{"formula": "ZrO2 (3d5/2, oxide grown on metal, for Zr)", "source": "experimental", "core-level binding energy [eV]": 182.4}
{"formula": "La2O3 (film, 3d3/2, surface oxide on La-implanted steel, for La)", "source": "experimental", "core-level binding energy [eV]": 851.5}
{"formula": "Ag (3d5/2, spectrometer calibration value, for Ag)", "source": "experimental", "core-level binding energy [eV]": 368}
{"formula": "Pt (3d5/2, for Pt)", "source": "experimental", "core-level binding energy [eV]": 2121}
{"formula": "ZnO (P63mc, wurtzite, Zn 2p1/2, nanowires 135-200 nm thick, C 1s at 284.6 eV, for Zn)", "source": "experimental", "core-level binding energy [eV]": 1045.5}
{"formula": "C (polycrystal, graphite, 1s, sp2 component from peak fitting, oxygen-containing CVD graphite, for C)", "source": "experimental", "core-level binding energy [eV]": 284.5}
{"formula": "CsPbIBr2 (film, α, 3d3/2, undoped, for I)", "source": "experimental", "core-level binding energy [eV]": 630.62}
{"formula": "CuSO4 (2p3/2, anhydrous, for Cu)", "source": "experimental", "core-level binding energy [eV]": 933.3}
{"formula": "Se (3d3/2, from valence band top, for Se)", "source": "experimental", "core-level binding energy [eV]": 55.5}
{"formula": "NiO (2p3/2, C 1s reference 284.6 eV, for Ni)", "source": "experimental", "core-level binding energy [eV]": 854}
{"formula": "ZnS (2p3/2, for Zn)", "source": "experimental", "core-level binding energy [eV]": 1022.4}
{"formula": "K2TeO3 (3d5/2, for Te)", "source": "experimental", "core-level binding energy [eV]": 574.7}
{"formula": "MnO2 (β, Mn 2p3/2, for Mn)", "source": "experimental", "core-level binding energy [eV]": 642.2}
{"formula": "Pd (3p1/2, for Pd)", "source": "experimental", "core-level binding energy [eV]": 560}
{"formula": "W (4f7/2, bulk component, Be/W, 300 K stage, for W)", "source": "experimental", "core-level binding energy [eV]": 31.07}
{"formula": "Na2CrO4 (1s, for Na)", "source": "experimental", "core-level binding energy [eV]": 1071.2}